Values from experiment

compound & method & refractive index \\
\hline
LiAlSiO4 (at 589 nm, hexagonal, a = 5.27 Å cell, in the basal plane) & experiment & 1.524 \\
Mg3Pr2(NO3)12(H2O)24 (at 589 nm, along c) & experiment & 1.5182 \\
PbS & experiment & 4.15 \\
Zn3(PO4)2(H2O)4 (at 589 nm, hopeite, middle principal value) & experiment & 1.6 \\
Al2SiO5 (at 589 nm, sillimanite, anisotropic crystal) & experiment & 1.66 \\
Ca3Cr2(SiO4)0.4(OH)10.4 (powder, hydrogarnet, approximate value) & experiment & 1.722 \\
BiAsO4 (at 589 nm, rooseveltite, least principal value) & experiment & 2.14 \\
KNbO3 (at 532 nm, least principal value) & experiment & 2.199 \\